Values from experiment

NaFe3B3Al6Si6O27(OH)3F (schorl) was studied experimentally, and its elastic constant C14 equals -8 GPa.
SiO2 (α-quartz, isothermal, constant field, 298 K) was studied experimentally, and its elastic constant C14 equals -18 GPa.
As measured, La3Ga5SiO14 (P321, langasite) is found to have an elastic constant C14 of 14 GPa.
B (trigonal, 298 K) was studied experimentally, and its elastic constant C14 equals 15 GPa.
As measured, Bi (293 K) is found to have an elastic constant C14 of 7.2 GPa.
As measured, CaCO3 (R-3c, calcite, 498 K) is found to have an elastic constant C14 of -19 GPa.
As measured, Te (295 K) is found to have an elastic constant C14 of -12 GPa.
Ca6Al2(SO4)3(OH)12(H2O)26 (ettringite) was studied experimentally, and its elastic constant C14 equals 0.6 GPa.
LiTaO3 (constant electric field, 298 K) was studied experimentally, and its elastic constant C14 equals -11 GPa.
As measured, Ag3AsS3 (R3c, proustite, 298 K) is found to have an elastic constant C14 of 0.18 GPa.